Measured properties

| compound | hole mobility [cm²/(V s)], measured |
|---|---|
| SiC (P63mc, 6H, low doped, approximate value) | 100 |
| AlSb (300 K) | 550 |
| GaN (film, 4.5e+17 carriers per cm³, p-type, Mg-doped, grown by MBE) | 6 |
| ZnSiAs2 (I-42d, 3e+16 carriers per cm³, chalcopyrite, p-type, 0.1% Li doped, 298 K) | 100 |
| Si (intrinsic, 298 K) | 470 |
| Al0.5In0.5Sb (298 K) | 80 |
| RhAs3 (1e+19 carriers per cm³, skutterudite, 298 K) | 2368 |
| W (Hall) | 21 |
| Si (typical values, 300 K) | 400 |
| Ga0.51In0.49P (p-type, majority carriers, 298 K) | 75 |
| Si (approximate, 300 K) | 450 |
| Cu2Te (hexagonal) | 900 |
| AgBr (Hall, 298 K) | 1.7 |
| InAs (intrinsic, nominal value, 298 K) | 460 |
| ZnTe (film, 3e+19 carriers per cm³, p-type, N-doped epitaxial film, 298 K) | 5.5 |
| GaAs (low doping, low electric field, 300 K) | 400 |
| Ge (cubic, 300 K) | 1800 |
| Mg0.14Zn0.86O (film, 4.2e+15 carriers per cm³, wurtzite, p-type, MOCVD film on sapphire) | 0.82 |
| PbS (maximum value, Hall, 77 K) | 15000 |
| In0.53Ga0.47As (p-type, majority carriers, 298 K) | 300 |
| ZnSiAs2 (I-42d, 2e+18 carriers per cm³, chalcopyrite, p-type, 0.1% Al doped, 298 K) | 100 |
| InSb (F-43m, zincblende, acceptor density about 1e15 cm-3, 77 K) | 9000 |
| GaAs (high-purity, undoped) | 400 |
| CdTe (film, 5.2e+10 carriers per cm³, Cl-doped 100 ppm, annealed, near-intrinsic, Hall) | 22.6 |